Values from experiment

[experimental] Ni0.527Al0.473 (for Co, 1323 to 1623 K): activation energy of diffusion = 56.6 kcal/mol
[experimental] Ni (chemical diffusion, 0-0.9 at% Ti, for Ti, 1373 to 1573 K): activation energy of diffusion = 61.4 kcal/mol
[experimental] Na (polycrystal, for Na, 273 to 371 K): activation energy of diffusion = 10.09 kcal/mol
[experimental] Au (for Au, 1073 to 1273 K): activation energy of diffusion = 45 kcal/mol